Experiment gives (ZnGe)0.94Ga0.12N2 (film, 3d, main component, no charge correction, adventitious C 1s at 285.8 eV, for Ge) a core-level binding energy of 32.7 eV.